formula	band gap (lab-measured) [eV]
GaAs (undoped, 300 K)	1.43
GaN (P63mc, wurtzite, direct)	3.5
ZnS (F-43m, zincblende, direct, cryogenic temperature)	3.91
Cu2S (approximate, stoichiometry varies)	1.2
Bi2Te3 (rhombohedral)	0.17
Cu(In0.69Ga0.31)(Se0.46S0.54)2 (film)	1.49
KF	10.8
Si (minimum energy to create an electron-hole pair)	1.1